Some typical values of the bandgap are 0 eV for Be₅Ir and 0 eV for CeIrSi₃.